[experimental] AlN (ceramic, 95% purity, zero open porosity): Young's modulus = 300 GPa
[experimental] Ga2O3 (β, suspended nanoflake): Young's modulus = 261 GPa
[experimental] Cr (whisker, tensile along whisker axis): Young's modulus = 241 GPa
[experimental] Te0.14Se0.86 (amorphous): Young's modulus = 11 GPa
[experimental] Cu (commercial wire, typical value): Young's modulus = 125 GPa
[experimental] Al2O3 (approximate, substrate): Young's modulus = 415 GPa
[experimental] Sn (body-centred tetragonal): Young's modulus = 48 GPa
[experimental] Al2O3 (ceramic, 1366 K): Young's modulus = 380 GPa
[experimental] MoS2 (monolayer, from in-plane stiffness 180 N/m, uncertainty 100 GPa, in the basal plane): Young's modulus = 270 GPa
[experimental] W (polycrystal, bcc, ultrafine-grained, from bulk, high-pressure torsion at 400 C): Young's modulus = 402 GPa
[experimental] Fe (polycrystal): Young's modulus = 205 GPa
[experimental] Al2O3 (polycrystal, FP alumina fibre): Young's modulus = 380 GPa
[experimental] SiC (ceramic, commercial armor grade SiC-N): Young's modulus = 460 GPa
[experimental] MgO (polycrystal average from single-crystal values, 298 K): Young's modulus = 309 GPa
[experimental] Ba8Zn8Ge38 (298 K): Young's modulus = 100 GPa
[experimental] Ho (P63/mmc, hcp): Young's modulus = 68 GPa